[experimental] Fe0.452Ni0.548: density = 8.25 g/cm³
[experimental] ZnGa2O4 (spinel): density = 6.17 g/cm³
[experimental] FeS2 (orthorhombic): density = 4.87 g/cm³
[experimental] C (amorphous, film, diamond-like carbon, filtered arc): density = 3.4 g/cm³
[experimental] Dy2Si2O7 (powder, type E (orthorhombic)): density = 5.78 g/cm³
[experimental] Ca0.7Sm0.3TiO3 (Pnma, ceramic, orthorhombic perovskite, X-ray density, 298 K): density = 4.991 g/cm³
[experimental] MgCl2 (rhombohedral): density = 2.32 g/cm³
[experimental] HfTiO4 (orthorhombic): density = 7.21 g/cm³
[experimental] VF4 (hexagonal): density = 3.25 g/cm³
[experimental] S (S7, 163 K): density = 2.183 g/cm³
[experimental] Ag4SeS (aguilarite): density = 7.59 g/cm³
[experimental] Pd20Sb7 (R-3, rhombohedral): density = 11.3 g/cm³
[experimental] In2O3 (film, ion-beam sputtered at 1000 eV, 99.4% dense): density = 7.07 g/cm³
[experimental] BaCO3 (orthorhombic): density = 4.2865 g/cm³
[experimental] Re3B: density = 19.4 g/cm³
[experimental] AgAlSe2 (I-42d, chalcopyrite, 298 K): density = 4.99 g/cm³
[experimental] NH4Cr(SO4)2(H2O)12 (cubic, 298 K): density = 1.72 g/cm³
[experimental] Al0.55Dy3(Si0.34Al0.66)S7 (hexagonal, X-ray density): density = 5.168 g/cm³
[experimental] Pt: density = 21.516 g/cm³
[experimental] Ga (A11, 293 K): density = 5.927 g/cm³
[experimental] Sb (rhombohedral, 293.2 K): density = 6.684 g/cm³
[experimental] Sn (Fd-3m, α (diamond structure), from lattice constant): density = 5.77 g/cm³
[experimental] ZnI2 (288 to 298 K): density = 4.66 g/cm³
[experimental] SrSeO4 (P21/c, monoclinic): density = 4.23 g/cm³
[experimental] Mn8Tl8Hg2(Sb21Pb2Tl)S48 (tsygankoite, monoclinic, calculated from X-ray cell): density = 5.45 g/cm³
[experimental] Al2O3 (whisker, given as specific gravity, 298 K): density = 4 g/cm³
[experimental] CeO2 (face-centered cubic): density = 7.13 g/cm³
[experimental] Gd5Si4: density = 7.062 g/cm³
[experimental] Al6Si2O13 (mullite, approximate): density = 3.19 g/cm³
[experimental] Yb (Im-3m, γ (bcc), high-temperature allotrope): density = 6.57 g/cm³
[experimental] SiO2 (α-quartz, cultured quartz, 296 K): density = 2.6487 g/cm³
[experimental] Cu3FeS4 (idaite, specific gravity): density = 4.2 g/cm³